Q: What exciton binding energy has been measured for WS2 (monolayer, approximate)?
A: 320 meV.